Values from experiment

TiO (Fm-3m, NaCl type, varies with oxygen content, 298 K) was studied experimentally, and its unit cell equals a = 4.177 Å.
HgBa2CuO4 (Hg-1201) was studied experimentally, and its unit cell equals a = 3.86 Å, c = 9.5 Å.
CdY4S7 (monoclinic) was studied experimentally, and its unit cell equals c = 11.49 Å.
SiO2 (low cristobalite, tetragonal) was studied experimentally, and its unit cell equals a = 4.96 Å, c = 6.92 Å.
As measured, Cs0.4V0.4Cr1.6F6 (hexagonal tungsten bronze) is found to have a unit cell of a = 7.395 Å, c = 7.523 Å.
As measured, K3Cs6Sb(GaSb3) (hexagonal) is found to have a unit cell of a = 10.972 Å, c = 11.501 Å.
As measured, (Sr4Sc2O6)Fe2P2 (P4/nmm) is found to have a unit cell of a = 4.016 Å.
RbCa2Ta3O10 (Dion-Jacobson) was studied experimentally, and its unit cell equals a = 3.857 Å, c = 15.044 Å.